| Material | $E_g$ (eV) |
|---|---|
| RuSe2 | 0.9 |
| Ru2Y | 0 |